Laboratory data

SiN (amorphous, film, Si 2p, relative to valence band maximum, not Fermi level, for Si) | measured | core-level binding energy 100.3 eV
Pr2O3 (3d5/2, for Pr) | measured | core-level binding energy 932.3 eV
Ca (3p, average of unresolved doublet, for Ca) | measured | core-level binding energy 26 eV
CuFeO2 (R-3m, powder, delafossite, 2p3/2, for Cu, 298 K) | measured | core-level binding energy 932.5 eV
Sm2SrAl2O7 (powder, 1s, component assigned to Sm-O bonds, for O) | measured | core-level binding energy 529.5 eV
Ba0.9La0.1Mn0.7Cu0.3O3 (Mn 2p3/2, deconvoluted Mn(IV) component, nominal composition, for Mn) | measured | core-level binding energy 642.3 eV
NaI (3d5/2, for I) | measured | core-level binding energy 621.5 eV
S (L2 (2p1/2), for S) | measured | core-level binding energy 165 eV
CaWO4 (I41/a, scheelite, O 1s, C 1s at 284.8 eV, for O) | measured | core-level binding energy 530.31 eV
Sn (3d3/2, for Sn) | measured | core-level binding energy 493.3 eV
Cr (2p1/2, for Cr) | measured | core-level binding energy 584 eV
WO3 (4f5/2, for W) | measured | core-level binding energy 37.4 eV
KI (3s1/2, relative to conduction band bottom, for I) | measured | core-level binding energy 1075.4 eV
Yb (4p1/2, for Yb) | measured | core-level binding energy 388.7 eV
Sn (4d5/2, relative to Fermi level, for Sn) | measured | core-level binding energy 23.7 eV
CuCl (2p3/2, for Cu) | measured | core-level binding energy 932.4 eV
CrOOH (2p, for Cr) | measured | core-level binding energy 577 eV
SiC ((0001) face, 6H, C 1s, one of two fitted components (bulk and near-surface carbon, not assigned), for C) | measured | core-level binding energy 283.41 eV
Fe3O4 (1s, for O) | measured | core-level binding energy 530.1 eV
Si (2p3/2, for Si) | measured | core-level binding energy 100 eV
YH3 (3d5/2, for Y) | measured | core-level binding energy 157.5 eV
LaMnO3 (2p3/2, Mn4+ component, for Mn) | measured | core-level binding energy 642.1 eV
K2SiO3 (amorphous, Si 2p, higher-energy of two components, glass, for Si) | measured | core-level binding energy 102.93 eV
NiO (1s, lower-energy of two listed peaks, C 1s at 284.6 eV, for O) | measured | core-level binding energy 529.7 eV
I (3s (M1), for I) | measured | core-level binding energy 1072 eV
Ag (3d line, bulk metal, for Ag) | measured | core-level binding energy 368.1 eV
ZrO2 (film, 3d5/2, for Zr) | measured | core-level binding energy 181.8 eV
SiO2 (Si 2p, for Si) | measured | core-level binding energy 103.2 eV
Zn (3p1/2, relative to Fermi level, for Zn) | measured | core-level binding energy 91.4 eV
Mg3Nd2(NO3)12(H2O)24 (3d5/2, relative to vacuum level, for Nd) | measured | core-level binding energy 988.8 eV
CaF2 (Fm-3m, fluorite, 3p, charging and energy reference uncertain, for Ca) | measured | core-level binding energy 33.4 eV
CuCl (2p3/2, for Cu) | measured | core-level binding energy 932.5 eV